compound & method & diffusion prefactor D0 [cm²/s] \\
\hline
Co0.995Ni0.005 (polycrystal, contains 0.1-0.2 Mg, for Ni) & experiment & 3.35 \\
PbSe (doped with 0.5 mol% Bi2Se3, n-type, for Pb, 673 to 1073 K) & experiment & 0.0428 \\
Fe (Fm-3m, fcc, for H) & experiment & 0.0063 \\
SiC (for Be) & experiment & 0.3 \\
K (self-diffusion, for K) & experiment & 0.16 \\
Cu0.69Zn0.31 (α, for Cu) & experiment & 0.34 \\
ZnO (P63mc, wurtzite, for Zn, in the basal plane) & experiment & 4.9e-06 \\
CsCl (Fm-3m, NaCl structure, for Xe, 743 to 923 K) & experiment & 0.1 \\
Mg2SiO4 (olivine, self-diffusion, for Si) & experiment & 1.5e-06 \\
GaAs (for Mn) & experiment & 0.65 \\
Fe0.361Ni0.639 (for Fe, 1173 to 1473 K) & experiment & 1 \\
BaSiO3 (for Ba) & experiment & 500 \\